Measured properties

composition	piezoelectric coefficient d33 (experimental) [pC/N]
Mg0.393Nb0.25Al0.357N (film)	22
K0.25Na0.75NbO3 (orthorhombic perovskite, pseudocubic direction, poled crystal, partly depolarised, along [110], 298 K)	70
(Na0.8Cd0.2)NbO3 (ceramic)	200
CdS (film, ultrathin film 2-3 nm thick, about three times bulk value)	33
PbTiO3	47
K0.45Na0.55NbO3 (ceramic, orthorhombic perovskite, undoped, poled ceramic, 298 K)	64
PbZr0.45Ti0.55O3 (ceramic)	140
Ba0.99Ca0.01Ti0.98Zr0.02O3 (orthorhombic-tetragonal coexistence, with 0.08 wt% Ga2O3 added)	440